| compound | melting point [°C], lab-measured |
|---|---|
| U3Si2 | 1700 |
| Pd3As (congruent) | 834 |
| RbCdCl3 | 499 |
| Bi2O3 (δ, fluorite-structured) | 824 |